Values from experiment

formula & method & diffusion prefactor D0 [cm²/s] \\
\hline
ZrN (δ, N composition range varies with temperature, for N, 1623 to 1973 K) & experiment & 0.06 \\
Fe (Im-3m, α (bcc), least-squares fit to several α-Fe data sets, Curie region excluded, for Fe) & experiment & 3.09 \\
Pd (fcc, for Pd) & experiment & 0.205 \\
Si (for Bi) & experiment & 1033 \\
LaNi5H6.6 (β, for H, 230 to 280 K) & experiment & 0.0008 \\
Ti (polycrystal, β, low-energy term of two-exponential fit, for Cu, 1233 to 1733 K) & experiment & 0.0021 \\
Si (intrinsic, via donor (positively charged) point defects, for B) & experiment & 0.76 \\
Fe0.985Mo0.015 (for Fe, 973 to 1163 K) & experiment & 2700 \\
Si (neutral-vacancy component, intrinsic conditions, for As) & experiment & 0.066 \\
Zr (polycrystal, β, for Fe, 1163 to 1373 K) & experiment & 0.04 \\
In0.07Pb0.93 (polycrystal, for Ag, 403 to 523 K) & experiment & 0.035 \\
NaCl (for Ca) & experiment & 0.00114 \\
Ti (Im-3m, β (bcc), high-temperature range of non-Arrhenius data, single-process fit, for Cr, 1673 to 1923 K) & experiment & 0.063 \\
Si (for Ga, 1373 to 1623 K) & experiment & 3.6 \\
PdH0.74 (α', corrected for concentration dependence of chemical potential, for H, 293 to 373 K) & experiment & 0.0057 \\
Hf (polycrystal, β, 97.9% purity, for Hf, 2068 to 2268 K) & experiment & 0.0012 \\